As measured, Al2O3 (film, magnetron-sputtered coating on Ti alloy, low crystallinity) is found to have an indentation hardness of 9.2 GPa.
As measured, Nb2O5 (film, plastic hardness, slightly higher than HIT) is found to have an indentation hardness of 10 GPa.